| Compound | $E_g$ (eV) |
|---|---|
| YB₂C₂ | 0 |
| ErIr₄B₄ | 0 |